Laboratory data

Q: What electron affinity has been measured for AlAs (298 K)?
A: 3.5 eV.

Task: give the experimental result for CuInS2 (I-42d, chalcopyrite).
Answer: electron affinity 4 eV